ThC by measurement -> melting point 2772 K
CaSiO3 (α) by measurement -> melting point 1813 K
YbBr2 by measurement -> melting point 946.15 K
Rh by measurement -> melting point 2253 K